Measurements on MnP4 (monoclinic 8-layer (8L), 298 K) yield a monoclinic angle β of 94.71 °.

Measurements on Na3NbO4 (powder, form A, monoclinic) yield a monoclinic angle β of 108.9 °.

Measurements on Ca2MgWO6 (monoclinic perovskite, 298 K) yield a monoclinic angle β of 89.9 °.

Measurements on NaFe(SO4)2(H2O)6 (amarillite) yield a monoclinic angle β of 95.59 °.

By experiment, one obtains for NiTi (B19') a monoclinic angle β of 96.8 °.

Measurements on WF5 (MoF5 type) yield a monoclinic angle β of 94.6 °.

By experiment, one obtains for Na2Cu(SO4)2(H2O)2 (kröhnkite) a monoclinic angle β of 108.19 °.

By experiment, one obtains for Y2(SO4)3(H2O)8 (monoclinic) a monoclinic angle β of 101.69 °.

By experiment, one obtains for TlSmSe2 (monoclinic) a monoclinic angle β of 111 °.

By experiment, one obtains for MoO3(H2O)2 (monoclinic) a monoclinic angle β of 91.6 °.

By experiment, one obtains for Li2MnF5 a monoclinic angle β of 112.19 °.

By experiment, one obtains for LiBaTiF6 (LiBaCrF6 type) a monoclinic angle β of 91.3 °.